Task: give the experimental result for GaN (film, 60 um thick HVPE layer on Al2O3, before irradiation, Hall, 298 K).
Answer: electron mobility 950 cm²/(V s)

Task: give the experimental result for ZnO (film, 1.2e+21 carriers per cm³, Al-doped, magnetron sputtered).
Answer: electron mobility 36.8 cm²/(V s)

Q: What electron mobility has been measured for Kr (solid, zero-field limit, drift, 116 K)?
A: 3700 cm²/(V s).

Task: give the experimental result for Mg2Si (polycrystal, 4.3e+19 carriers per cm³, undoped, n-type, sintered, Hall).
Answer: electron mobility 145 cm²/(V s)

Task: give the experimental result for SiC (4H, 300 K).
Answer: electron mobility 900 cm²/(V s)

Q: What electron mobility has been measured for PbTe (film, n-type doped epitaxial layer, conductivity 1183 S/cm, 298 K)?
A: 1250 cm²/(V s).

Q: What electron mobility has been measured for Si (Fd-3m, diamond, 298 K)?
A: 1420 cm²/(V s).

Q: What electron mobility has been measured for InSb (298 K)?
A: 70000 cm²/(V s).

Task: give the experimental result for GaN (film, 7e+17 carriers per cm³, n-type, Si-doped, on 10-pair GaN/AlN superlattice on Si(111), high dislocation density, Hall, 298 K).
Answer: electron mobility 186 cm²/(V s)

Q: What electron mobility has been measured for GaN (film, MOCVD epilayer on GaN buffer, 298 K)?
A: 900 cm²/(V s).

Task: give the experimental result for CdS (film, hexagonal, n-type polycrystalline film, chemical bath deposited at 85 C, Hall).
Answer: electron mobility 118.3 cm²/(V s)

Q: What electron mobility has been measured for Ga0.47In0.53As (film, 3.5e+14 carriers per cm³, n-type, LPE-grown, 77 K)?
A: 77000 cm²/(V s).

Q: What electron mobility has been measured for Bi1.04Cu1.05Se0.99Cl0.01O (8.3e+16 carriers per cm³, n-type at this temperature, mixed conduction, Hall, 373 K)?
A: 3.29 cm²/(V s).

Task: give the experimental result for Si (low doping concentration, approximate).
Answer: electron mobility 1500 cm²/(V s)

Task: give the experimental result for GaN (film, Si-implanted at 300 C to about 1e19 cm-3, annealed 1150 C 120 s, sheet value, Hall).
Answer: electron mobility 47 cm²/(V s)

Task: give the experimental result for Si (film, 1.7 um thick epitaxial film, 300 K).
Answer: electron mobility 400 cm²/(V s)

Q: What electron mobility has been measured for GaN (300 K)?
A: 1000 cm²/(V s).

Q: What electron mobility has been measured for InP (film, 5.7e+15 carriers per cm³, undoped epitaxial layer, 4000 G, Hall, 77 K)?
A: 53320 cm²/(V s).

Task: give the experimental result for ZnO (film, 2.5e+20 carriers per cm³, B-doped, 0.5 wt.% dopant in source pellet, deposited at 220 C, Hall).
Answer: electron mobility 48 cm²/(V s)

Q: What electron mobility has been measured for Si (in high-purity p-type, drift, 100 K)?
A: 10000 cm²/(V s).

Q: What electron mobility has been measured for GaAs (donor density up to about 1e15 cm-3, 300 K)?
A: 8500 cm²/(V s).

Q: What electron mobility has been measured for GaAs (pure, 298 K)?
A: 8500 cm²/(V s).

Task: give the experimental result for AlAs0.16Sb0.84 (film, 2.4e+16 carriers per cm³, n-type, Te-doped, MBE, Hall, 77 K).
Answer: electron mobility 248 cm²/(V s)

Q: What electron mobility has been measured for PbSe (halite, 298 K)?
A: 1500 cm²/(V s).

Task: give the experimental result for InAs (pulled, est. impurities 4e16 cm-3, 77 K).
Answer: electron mobility 70000 cm²/(V s)

Q: What electron mobility has been measured for Mg2Si0.4Sn0.6 (polycrystal, 1.7e+20 carriers per cm³, n-type, Sb-doped, Mg excess, 298 K)?
A: 56 cm²/(V s).

Q: What electron mobility has been measured for InGaZnO4 (amorphous, film, high-quality film, annealed at 400 C, Hall)?
A: 19 cm²/(V s).

Task: give the experimental result for La2.16Ca0.811Te4 (polycrystal, 5.5e+20 carriers per cm³, Hall, 298 K).
Answer: electron mobility 4.8 cm²/(V s)

Q: What electron mobility has been measured for ZnO (film, 1e+19 carriers per cm³, ALD film grown at 200 C, Hall)?
A: 15 cm²/(V s).

Q: What electron mobility has been measured for ZnSe (6.8e+16 carriers per cm³, n-type, Cl-doped)?
A: 550 cm²/(V s).

Q: What electron mobility has been measured for GaAs (typical value, depends on purity, 298 K)?
A: 8500 cm²/(V s).

Q: What electron mobility has been measured for GaAs (F-43m, 2e+15 carriers per cm³, zincblende, n-type, low-resistivity, 77 K)?
A: 20000 cm²/(V s).